Experimental results

- Mg3(PO4)2(H2O)8 (at 589 nm, bobierrite, middle principal value): refractive index (measured) 1.52
- PbAl3(AsO4)(SO4)(OH)6 (R-3m, at 589 nm, hidalgoite, along c): refractive index (measured) 1.735
- BaSO4 (powder, barite, typical pigment, single average value): refractive index (measured) 1.64
- CaCO3 (at 589 nm, hexagonal, in the basal plane, 298 K): refractive index (measured) 1.6584